Laboratory data

[experimental] ZrSiSe (for Zr-Si): bond length = 2.83 Å
[experimental] Ga3Pt5 (Ga3Pt5 type (oC16), for Ga-Pt): bond length = 2.59 Å
[experimental] CeGa2 (AlB2 type, for Ga-Ga): bond length = 2.49 Å
[experimental] NaI(H2O)2 (P-1, shortest Na-O, for Na-O): bond length = 2.37 Å
[experimental] Mg(HSeO4)2 (mean, Se-OH bond, O is hydrogen donor, for Se-O): bond length = 1.702 Å
[experimental] Nb3Cl5O2 (Pnnm, Nb1-O, for Nb-O, 295 K): bond length = 2.005 Å
[experimental] CdS (zincblende, for Cd-S): bond length = 2.52 Å
[experimental] Al2SiO5 (P-1, kyanite, approximate mean over AlO6 octahedra, for Al-O): bond length = 1.91 Å
[experimental] Se (amorphous, for Se-Se): bond length = 2.35 Å
[experimental] YBa2Cu3O6 (Cu(2) site, in-plane bond, for Cu-O): bond length = 1.94 Å
[experimental] MnPS3 (one of three inequivalent bond pairs in MS6 octahedron, for Mn-S): bond length = 2.634 Å
[experimental] SnO2 (rutile type, the other two bonds of the octahedron, for Sn-O): bond length = 2.047 Å
[experimental] PtS (P42/mmc, cooperite, for Pt-S): bond length = 2.312 Å
[experimental] Hg (solid, for Hg-Hg): bond length = 2.99 Å
[experimental] KMnCl3(H2O)2 (P-1, triclinic, O1 site, for Mn-O): bond length = 2.182 Å
[experimental] Rb2PbO3 (Pnma, shortest of several Pb-O distances, for Pb-O): bond length = 2.07 Å
[experimental] Ni(NO2)2(NH3)4 (to nitro ligand, for Ni-N): bond length = 2.15 Å
[experimental] CdTe (four-coordinate Cd, for Cd-Te): bond length = 2.81 Å
[experimental] MnSe (F-43m, zincblende, derived from measured lattice constant, for Mn-Se): bond length = 2.555 Å
[experimental] Ba0.985La0.01TiO3 (Ba-O1 bond, for Ba-O): bond length = 2.828 Å
[experimental] As (rhombohedral, for As-As): bond length = 2.52 Å
[experimental] Na8(AlGeO4)6(BH4)2 (P-43n, powder, sodalite, for Al-O): bond length = 1.749 Å
[experimental] S2N2(SbCl5)2 (I-42d, for S-N): bond length = 1.62 Å
[experimental] CaBe2P2O8 (P21/c, hurlbutite, Be2-O2, for Be-O): bond length = 1.6 Å
[experimental] K2O (for K-O): bond length = 2.787 Å
[experimental] KTeO3(OH) (bridging Te-O, for Te-O): bond length = 1.97 Å
[experimental] CuI (for Cu-I): bond length = 2.607 Å
[experimental] CdGeO3 (garnet-like high-pressure phase, average, six-coordinated Cd site, for Cd-O): bond length = 2.24 Å
[experimental] Zn(OH)Cl (Pbca, β, shortest of several distances, for Zn-Cl): bond length = 2.46 Å
[experimental] B (α-tetragonal (tetragonal I), single interstitial B to icosahedra, for B-B): bond length = 1.6 Å
[experimental] K2Cu(SO4)2(H2O)6 (Tutton salt, Cu-O(9), shortest bond, for Cu-O, 298 K): bond length = 1.943 Å
[experimental] Bi2Te3 (for Bi-Te): bond length = 3.06 Å